Laboratory data

| formula | saturation magnetisation [T], experimental |
|---|---|
| Fe0.56Ni0.44 (45% Ni by weight) | 1.6 |
| Fe2.4Ti0.6O4 (Fd-3m, titanomagnetite, inverse spinel) | 0.16 |
| FePt (P4/mmm, L1_0) | 1.4 |
| Ni (fcc) | 0.66 |
| Ba3Co2Fe24O41 (Z-type hexaferrite, 298 K) | 0.34 |
| Y3Fe5O12 (Ia-3d, garnet, 300 K) | 0.18 |
| FeNi (P4/mmm, L1_0) | 1.6 |
| Fe (polycrystal, electrolytic iron strip, annealed, 0.024% C before annealing) | 2.2 |